Measured properties

compound	bond length (measured) [Å]
B2S3 (P21/c, for B-S)	1.794
MnF2 (P42/mnm, rutile, four longer coplanar bonds of the MnF6 octahedron, for Mn-F)	2.132
Bi(OH)CrO4 (monoclinic, mean over nearest 5 or 6 O, for Bi-O)	2.38
Na2SnF6 (P42/mnm, trirutile, for Sn-F)	1.96
Mn3Al2Si3O12 (Ia-3d, spessartine garnet, shorter of two distances, 8-fold site, for Mn-O)	2.245
HfS2 (CdX2 type, for Hf-S)	2.56
RuS2 (Pa-3, pyrite, for S-S)	2.13
Co2Si2O6 (Pbca, orthopyroxene, mean of 4, SiA site, for Si-O)	1.625